Laboratory data

Experiment gives Ca3Al2O6(CaCO3)(H2O)11 (AFm, ordered triclinic monocarbonate) a unit cell of a = 5.77 Å, b = 8.47 Å, c = 9.92 Å.

Experiments find that MnFe2O4 (Fd-3m, spinel) has a unit cell of a = 8.52 Å.

Experiments find that Mg2Si (300 K) has a unit cell of a = 6.34 Å.

Experiments find that AgScSe2 (orthorhombic, AgErSe2 type) has a unit cell of a = 4.25 Å, b = 6.73 Å, c = 13.52 Å.

Experiment gives AgMnO4 (monoclinic) a unit cell of a = 5.67 Å, b = 8.27 Å, c = 7.13 Å.

Experiment gives Na52Au81Si29 (bcc, related to Mg32(Zn,Al)49 type, composition from structural analysis; chemical analysis gave Na1.5Au2Si) a unit cell of a = 14.44 Å.

Experiments find that Y1.9Ce0.1Mo3O12 (powder, orthorhombic, nominal Ce content, 413 K) has a unit cell of a = 10.35 Å, b = 10.37 Å, c = 10.6 Å.

Experiments find that Na3Li(SO4)2(H2O)6 (R3c) has a unit cell of a = 8.44 Å, c = 30.19 Å.

Experiment gives Mn8O10Cl3 (cubic, approximate, 763 K) a unit cell of a = 13.21 Å.

Experiments find that Cs6P6O18(Te(OH)6)3(H2O)4 has a unit cell of a = 11.55 Å, b = 8.23 Å, c = 11.95 Å.

Experiment gives K2ReBr6 (Fm-3m, K2PtCl6 type) a unit cell of a = 10.38 Å.

Experiment gives RbBr (cubic) a unit cell of a = 6.87 Å.

Experiments find that YbHo2Se4 (α, rhombohedral CaHo2Se4 type) has a unit cell of a = 4.09 Å, c = 20.33 Å.

Experiment gives Pb2(SO4)F2 (grandreefite, monoclinic) a unit cell of a = 8.67 Å, b = 4.44 Å, c = 14.24 Å.

Experiment gives Sb4O4(SO4)(OH)2 (klebelsbergite) a unit cell of a = 5.77 Å, b = 11.27 Å, c = 14.89 Å.

Experiments find that CaSO4(H2O)2 (gypsum) has a unit cell of a = 6.28 Å, b = 15.18 Å, c = 5.67 Å.